Experimental results

composition	Vickers hardness (experimental) [kgf/mm²]
CuInS2 (I-42d, roquesite)	241
HfC (50 kgf load)	2600
VC	2010
W (polycrystal, HV30, 673 K)	240
V (Im-3m, bcc, load 300 gf, 293 K)	55
UB2 (P6/mmm, AlB2 type)	1390
Al2O3 (sapphire)	2000
C (Fd-3m, diamond, approximate, synthetic diamond)	10000
In (tetragonal)	0.9
MoC (hexagonal)	1800
AlN (ceramic, HV1, mean value, density 3.0 g/cm3)	1100
LiNbO3 (indentation load 15-200 g)	630
MgO (673 K)	320
Nb (Im-3m, bcc, commercial purity, approximate)	84
SiO2 (amorphous, vitreous silica, fused quartz, load 100 g)	590
Ir (polycrystal, fcc, 99.9% wire and rod, annealed at 1200 C for 30 min)	350